compound	core-level binding energy (measured) [eV]
Rh2O3 (Rh 3d5/2, for Rh)	308.5
Co3O4 (O 1s, average of database entries, for O)	530
ScH0.2 (3p, for Sc)	28.9
CuSbS2 (chalcostibite, 2p3/2, second S site doublet (S2), thermally treated sample, after surface cleaning, for S)	161.64
CsBr (3p1/2, for Cs)	1065
Al ((111) face, 2p3/2, clean surface, for Al)	72.5
Tm (4d5/2, multiplet-split, for Tm)	175.5
Pt0.2Au0.8 (4f5/2, for Au)	87.7
SrCO3 (O 1s, for O)	531.5
ZrO2 (O 1s, for O)	529.9
FeOOH (amorphous, film, 2p3/2, for Fe)	712.5
Si (2p, relative to valence band top, for Si)	98.95
B (1s, for B)	188
Se76Te20Sb4 (3d5/2, approximate, surface not sputtered, for Sb)	529
Co2O3 (Co 2p3/2, for Co)	779.6
V (L1 (2s), for V)	628
CuBr2 (2p3/2, for Cu)	933.3
K (2p3/2 (L III), for K)	294.6
WO3 (4d5/2, for W)	248.3
TiO2 (P42/mnm, film, rutile, 2p1/2, nanorod film, slightly oxygen deficient, for Ti)	463.9
C (graphite, C 1s, C-C peak, graphite in Ti-doped graphite/Cu composite, for C)	284.2
Na (2p3/2, for Na)	30.3
Dy (3d3/2 (M4), relative to Fermi level, for Dy)	1335
Nd (4d, spin-orbit pair not separated, for Nd)	120.5
Al2O3 (α, 2p, for Al)	73.9
Fe2(SO4)3 (Fe 3p, C 1s reference 285 eV, for Fe)	58
NdBa0.5Sr0.5Co2O5.3 (P4/mmm, tetragonal double perovskite, O 1s, lattice oxygen, for O)	528.3
FeSO4 (2p, for S)	168.8
SnO2 (film, O 1s, F-doped SnO2 (FTO), approximate, for O)	530.5
Ga (3d5/2, relative to Fermi level, for Ga)	18.34
Ga2O3 (Ga 3d, for Ga)	20
TiO2 (amorphous, film, 2p3/2, hydrated surface film on NiTi, for Ti)	459.05